compound, source, refractive index
"ZnTe (at 1000 nm, cubic)", measured, 2.8